formula	elastic constant C44 (measured) [GPa]
HgTe (cubic)	21
UO2 (fluorite, 298 K)	62
Lu (P63/mmc, hcp, 198 K)	27
ThO2 (Fm-3m, fluorite)	80
Fe3O4 (magnetite, 298 K)	97
FeO (cubic, nonstoichiometric wüstite, zero-pressure value of linear fit below 4.7 GPa)	46
SrTiO3 (cubic)	124
CsBr (Pm-3m, CsCl type, 286 K)	7.6